Li10SnP2S12 (tetragonal, X-ray density, 100 K) was studied experimentally, and its density equals 2.183 g/cm³.
Si3N4 (P63, β) was studied experimentally, and its density equals 3.2 g/cm³.
As measured, TlPbI3 (X-ray density from unit cell) is found to have a density of 6.44 g/cm³.
As measured, K2PtBr4(H2O)2 (orthorhombic, 298 K) is found to have a density of 3.747 g/cm³.